Measured properties

Measurements on Ti (Im-3m, β, for Sn, 1673 to 1923 K) yield a diffusion prefactor D0 of 0.03 cm²/s. By experiment, one obtains for Al0.18Fe0.82 (polycrystal, α, paramagnetic state, for Fe, 973 to 1450 K) a diffusion prefactor D0 of 0.01 cm²/s.